Reported measurements

As measured, PrCrO3 (orthorhombic) is found to have a unit cell of a = 5.448 Å, b = 5.479 Å, c = 7.718 Å. Na8(OH)2(H2O)2Si6Al6O24 (P3, hydroxycancrinite) was studied experimentally, and its unit cell equals a = 12.74 Å, c = 5.182 Å. As measured, UO2.82 (orthohexagonal axes) is found to have a unit cell of a = 6.9 Å, b = 3.91 Å, c = 4.15 Å. As measured, Cd(OH)2 (γ, nonstandard setting Im) is found to have a unit cell of a = 5.67 Å, b = 10.25 Å, c = 3.41 Å. As measured, BeO (P63mc, wurtzite) is found to have a unit cell of a = 2.698 Å, c = 4.379 Å. As measured, Cd(OH)2 (P-3m1, brucite type) is found to have a unit cell of c = 4.71 Å. As measured, CuCd2GaSe4 (hexagonal) is found to have a unit cell of a = 4.1 Å, c = 6.73 Å. As measured, Pr (Fm-3m, β, fcc, 293 K) is found to have a unit cell of a = 5.151 Å. CoAs3 (D0_2) was studied experimentally, and its unit cell equals a = 8.208 Å. CoP (MnP type) was studied experimentally, and its unit cell equals a = 5.599 Å, b = 5.076 Å, c = 3.281 Å. As measured, K2U2O7 is found to have a unit cell of a = 6.902 Å, b = 7.971 Å, c = 19.643 Å. Dy5Ga3 (I4/mcm, Cr5B3 type) was studied experimentally, and its unit cell equals a = 7.629 Å, c = 14.02 Å. Ba3Zn0.4Co0.6NbTaO9 (ceramic, perovskite, hexagonal cell) was studied experimentally, and its unit cell equals a = 5.778 Å, c = 7.087 Å. As measured, CsHgBr3 (perovskite, pseudocubic one-formula cell) is found to have a unit cell of a = 5.77 Å. W2C (hexagonal) was studied experimentally, and its unit cell equals a = 3.001 Å. As measured, Sb2O3 (valentinite) is found to have a unit cell of a = 4.911 Å, b = 12.464 Å, c = 5.412 Å.